Experimental results

compound	Curie temperature (measured) [K]
Au2MnAl (Fm-3m, L2_1, second magnetic transition at 64 K)	233
Mn5Ge3 (P63/mcm, film, D8_8, epitaxial on Ge(111))	297
Fe2.0671Ti0.9329	318
Pd0.985Co0.015	85
Zn0.93Mn0.07O (P63mc, film, wurtzite, temperature up to which ferromagnetic behaviour persists)	68
Sr1.95Eu0.05FeMoO6 (I4/m, tetragonal double perovskite, 16.39% Fe/Mo antisite defects)	397
Fe2Cr0.99Mn0.01Al (B2 type, disordered)	355
Pr0.6Ca0.4Mn0.96Cr0.04O3	155
ErAl1.97Ni0.03	22
Co1.5Cr(CN)6(H2O)7.5 (hydrated, ferromagnetically coupled)	25
Sr2IrO4 (I41/acd, magnetic ordering transition, printed as T_C)	240
Ba3Co2Fe24O41 (Co2Z hexaferrite)	683